Laboratory data

Mg2SiO4 (olivine, Hill average of single-crystal constants, 298 K) | experimental | Grüneisen parameter 1.3
CaCO3 | experimental | Grüneisen parameter 0.57
KCl (from expansion and compressibility, Cv taken as 3R) | experimental | Grüneisen parameter 1.5
MgO (973 K) | experimental | Grüneisen parameter 1.4
ZnS (F-43m, zincblende, high-temperature limit, 1000 K) | experimental | Grüneisen parameter 0.95
Al2O3 (corundum, 1000 K) | experimental | Grüneisen parameter 1.4
Be2SiO4 (phenacite, high-temperature limit) | experimental | Grüneisen parameter 1
LiF (thermal Grüneisen parameter) | experimental | Grüneisen parameter 1.6
KBr (polycrystal, lattice part, low-temperature limit) | experimental | Grüneisen parameter 0.3
Mg1.8Fe0.2SiO4 (Pnma, olivine, 1000 K) | experimental | Grüneisen parameter 1.1
KBr (polycrystal, low-temperature limit) | experimental | Grüneisen parameter 0.3
Bi2Sr2CaCu2O8 (293 K) | experimental | Grüneisen parameter 1.5